{"formula": "(NaSiAlO4)4(H2O) (at 589 nm, orthorhombic, least principal value)", "source": "experimental", "refractive index": 1.534}
{"formula": "Mn3Al2Si3O12 (at 589 nm, spessartite garnet, mineral)", "source": "experimental", "refractive index": 1.8}
{"formula": "RbH2PO4 (at 589.3 nm, along c, 298 K)", "source": "experimental", "refractive index": 1.4765}
{"formula": "NaB3O5 (at 589 nm, least principal value)", "source": "experimental", "refractive index": 1.518}
{"formula": "KBr (infrared window material)", "source": "experimental", "refractive index": 1.5}
{"formula": "CdSe (at 2360 nm, hexagonal (6mm), in the basal plane, 293 K)", "source": "experimental", "refractive index": 2.46}
{"formula": "PbSbO2Cl (at 671 nm, nadorite, least principal value)", "source": "experimental", "refractive index": 2.3}
{"formula": "LiNbO3 (at 404.63 nm, congruent composition, Li/Nb = 0.946, in the basal plane)", "source": "experimental", "refractive index": 2.4317}
{"formula": "BaSiO3(H2O)6 (at 589 nm, greatest principal value)", "source": "experimental", "refractive index": 1.549}
{"formula": "Ba2Al4(CO3)4(OH)8(H2O)3 (Pmma, at 589 nm, dresserite, least principal value)", "source": "experimental", "refractive index": 1.518}
{"formula": "ZnSe (prism, at CO2 laser wavelength)", "source": "experimental", "refractive index": 2.402}
{"formula": "Al2O3 (film, at 1600 nm, substrate at 300 C or 40 C)", "source": "experimental", "refractive index": 1.59}
{"formula": "KAl(SeO4)2(H2O)12 (at 486 nm, alum)", "source": "experimental", "refractive index": 1.4868}
{"formula": "Al(OH)3 (P21/c, at 589 nm, gibbsite, greatest principal value)", "source": "experimental", "refractive index": 1.589}
{"formula": "Na3HP2O6(H2O)9 (at 671 nm, least principal value)", "source": "experimental", "refractive index": 1.4622}
{"formula": "Mn3Ga2(GeO4)3 (at 589 nm)", "source": "experimental", "refractive index": 1.93}
{"formula": "CaSiO3", "source": "experimental", "refractive index": 1.62}
{"formula": "Ca2B6O11(H2O)13 (P21/c, at 589 nm, inyoite, middle principal value)", "source": "experimental", "refractive index": 1.51}
{"formula": "(CaO)3(Al2O3)(CaCl2)(H2O)10 (at 589 nm, β, along c)", "source": "experimental", "refractive index": 1.535}
{"formula": "Na7K3Mg2(SO4)6(NO3)2(H2O)6 (R-3, at 589 nm, humberstonite, along c)", "source": "experimental", "refractive index": 1.436}
{"formula": "SiO2 (at 400000 nm, in the basal plane)", "source": "experimental", "refractive index": 2.1076}
{"formula": "Ca2BaSi3O9 (at 656.3 nm, along c)", "source": "experimental", "refractive index": 1.664}
{"formula": "CaV4O10(H2O)5 (at 589 nm, melanovanadite, greatest principal value)", "source": "experimental", "refractive index": 1.98}
{"formula": "Be2SiO4 (at 589 nm, phenacite, single value listed)", "source": "experimental", "refractive index": 1.65}
{"formula": "NH4MgPO4(H2O)6 (Pmn21, at 589 nm, struvite, middle principal value)", "source": "experimental", "refractive index": 1.496}
{"formula": "Cr3Si (film, at 210.1 nm, polycrystalline film)", "source": "experimental", "refractive index": 1.369}
{"formula": "CaMn4Si5O14(OH)2(H2O) (P-1, at 589 nm, santaclaraite, least principal value)", "source": "experimental", "refractive index": 1.681}
{"formula": "K2Mg2(SO4)3 (at 589 nm, langbeinite)", "source": "experimental", "refractive index": 1.532}
{"formula": "CdTe (at 7000 nm)", "source": "experimental", "refractive index": 2.683}
{"formula": "Si (Fd-3m, at 1500 nm, diamond)", "source": "experimental", "refractive index": 3.48}
{"formula": "NaH2PO3(H2O)2.5 (at 589 nm, monoclinic, middle principal value)", "source": "experimental", "refractive index": 1.431}
{"formula": "SiO2 (quartz, green light, in the basal plane)", "source": "experimental", "refractive index": 1.546}